Reported measurements

Experiments find that Cu2Mn3O8 (monoclinic) has a unit cell of a = 9.695 Å, b = 5.635 Å, c = 4.912 Å. Experiment gives Yb2Ni10B5 (298 K) a unit cell of c = 9.424 Å. Experiment gives Re0.64Ta0.36 (I-43m, A12) a unit cell of a = 9.765 Å. Experiment gives KH2PO4 (low-temperature orthorhombic) a unit cell of a = 10.54 Å, b = 10.46 Å, c = 6.92 Å. Experiment gives Ca5Ta2TiO12 (ceramic, orthorhombic perovskite) a unit cell of a = 5.502 Å, b = 7.893 Å, c = 5.668 Å. Experiments find that CoO (cubic) has a unit cell of a = 4.25 Å. Experiment gives CoSO4 (α, orthorhombic) a unit cell of a = 5.198 Å, b = 7.871 Å, c = 6.522 Å. Experiment gives CoF3 a unit cell of a = 5.071 Å, c = 13.29 Å. Experiments find that V3Co (cubic) has a unit cell of a = 4.675 Å. Experiments find that BaTiO3 (cubic, crystallites precipitated in tellurite glass-ceramic) has a unit cell of a = 4.045 Å. Experiments find that Ca0.9Mg0.1CO3 (R-3c, calcite, magnesian calcite) has a unit cell of a = 4.941 Å, c = 16.864 Å. Experiment gives Ni3Nb (δ, orthorhombic Cu3Ti type) a unit cell of a = 5.106 Å, b = 4.251 Å, c = 4.536 Å. Experiment gives MnSiO3 (rhodonite, 298 K) a unit cell of a = 6.68 Å, b = 7.66 Å, c = 12.2 Å. Experiment gives GeO2 (α-quartz type, 299 K) a unit cell of a = 4.987 Å, c = 5.652 Å. Experiments find that CsK2 (P63/mmc, C14 Laves (MgZn2 type)) has a unit cell of a = 9.07 Å, c = 14.76 Å. Experiments find that Ca0.5Sr0.5F2 (298 K) has a unit cell of a = 5.637 Å. Experiments find that SrPtSb (P-6m2, ordered AlB2 type) has a unit cell of a = 4.504 Å, c = 4.507 Å. Experiment gives Ca3B2N4 (α, orthorhombic) a unit cell of c = 20.916 Å. Experiment gives Mg2SnS4 (orthorhombic) a unit cell of c = 6.226 Å. Experiments find that LuB12 (Fm-3m, UB12 type, 78 K) has a unit cell of a = 7.461 Å. Experiments find that GdMnO3 (film, orthorhombic, 44 nm strained film on (110) SrTiO3, main layer, 298 K) has a unit cell of c = 5.372 Å. Experiment gives CaFe2(PO4)2(OH) (melonjosephite) a unit cell of a = 9.548 Å, b = 10.85 Å, c = 6.38 Å. Experiment gives Ho3FeB7 (Y3FeB7 type, 298 K) a unit cell of c = 9.358 Å. Experiment gives ZrGd2Se5 (orthorhombic) a unit cell of a = 12.064 Å, b = 7.603 Å, c = 8.138 Å.